Experimental results

Cu0.6261Pd0.3739 (350 K) by measurement -> resistivity 28.25 μΩ cm
Mo by measurement -> resistivity 5.15 μΩ cm
Pu (β, 473 K) by measurement -> resistivity 107.8 μΩ cm
Zn (hcp, electrical conductivity, 273 K) by measurement -> resistivity 5.56 μΩ cm
PdSi by measurement -> resistivity 20 μΩ cm
Ti (ideal part, residual resistivity subtracted, 273 K) by measurement -> resistivity 39 μΩ cm
Pb (99.73+% pure, 293 K) by measurement -> resistivity 20.648 μΩ cm
Co (α, ideal resistivity, impurity part subtracted, 273.15 K) by measurement -> resistivity 5.2 μΩ cm
VN by measurement -> resistivity 85 μΩ cm
Cu0.8926Ni0.1074 (273 K) by measurement -> resistivity 13.69 μΩ cm
Al (polycrystal, high purity, zero magnetic field, 90 K) by measurement -> resistivity 0.35 μΩ cm
Al (film, microbolometer film material, 300 K) by measurement -> resistivity 3 μΩ cm
YBa2Cu3O7 (optimally doped, along c, 300 K) by measurement -> resistivity 4800 μΩ cm
Au0.96Zn0.04 (disordered solid solution) by measurement -> resistivity 5.72 μΩ cm
Ta (2003 K) by measurement -> resistivity 80 μΩ cm
Cd (film, metal coating) by measurement -> resistivity 6.86 μΩ cm
Cu (wire sample) by measurement -> resistivity 1.71 μΩ cm
Pt0.697Ir0.303 by measurement -> resistivity 31.6 μΩ cm
TiC by measurement -> resistivity 52.6 μΩ cm
TiB2 (1573 K) by measurement -> resistivity 68 μΩ cm
Pb (473 K) by measurement -> resistivity 36.378 μΩ cm
Zn (at 0.90 of melting temperature) by measurement -> resistivity 13.5 μΩ cm
Bi (542 K) by measurement -> resistivity 267 μΩ cm
PuRu2 (Fd-3m, MgCu2 type, 300 K) by measurement -> resistivity 112 μΩ cm
Pt (273.15 K) by measurement -> resistivity 9.847 μΩ cm
In (tetragonal, in the basal plane, 298 K) by measurement -> resistivity 8.3 μΩ cm
CeB6 (ceramic, spark plasma sintered from ball-milled nanopowder, 773 K) by measurement -> resistivity 60.54 μΩ cm
Ag0.148Pd0.852 (15 wt% Ag, 400 K) by measurement -> resistivity 30.6 μΩ cm
Cu (DC conductivity, 298 K) by measurement -> resistivity 1.72 μΩ cm
Tl2Mo6Se6 (alpha-batch samples A, along c, 298 K) by measurement -> resistivity 220 μΩ cm
Mo (bcc, 293 K) by measurement -> resistivity 5.65 μΩ cm
Pd2Si (film, electron-beam reacted thin film, about 2280 A, trace of PdSi) by measurement -> resistivity 38.5 μΩ cm